Measured properties

KNbO3 (at 1064 nm, d33) by measurement -> second-harmonic coefficient -19.58 pm/V
Te (at 28000 nm, d11) by measurement -> second-harmonic coefficient 570 pm/V
BiB3O6 (d112, full tensor notation) by measurement -> second-harmonic coefficient 2.8 pm/V
KH2AsO4 (at 690 nm, d14) by measurement -> second-harmonic coefficient 0.52 pm/V
KNbO3 (at 1064 nm, orthorhombic, class mm2, d33) by measurement -> second-harmonic coefficient -19.58 pm/V
HgS (cinnabar, d11) by measurement -> second-harmonic coefficient 57 pm/V
KH2AsO4 (d36) by measurement -> second-harmonic coefficient 0.48 pm/V
LiInS2 (d31) by measurement -> second-harmonic coefficient 7.25 pm/V
AlPO4 (P3121, at 1058 nm, berlinite, d11 (printed as d111)) by measurement -> second-harmonic coefficient -0.41 pm/V
AgGaSe2 (at 10591 nm, d36) by measurement -> second-harmonic coefficient 39.5 pm/V
CuI (F-43m, at 1318 nm, zincblende, d14) by measurement -> second-harmonic coefficient -4 pm/V
LiNbO3 (at 1064 nm, d33, congruent (Li/Nb = 0.946)) by measurement -> second-harmonic coefficient -27.2 pm/V